| compound | density [kg/m³], measured |
|---|---|
| Li (Im-3m, bcc, 293 K) | 534 |